Experimental results

Mg2Al2(CO3)4(OH)2(H2O)15 (at 589 nm, indigirite, greatest principal value) | measured | refractive index 1.502
Al4C3 (at 589 nm, hexagonal) | measured | refractive index 2.7
BaTiO3 (perovskite, ordinary index n0) | measured | refractive index 2.4
Sb (at 431 nm) | measured | refractive index 1.11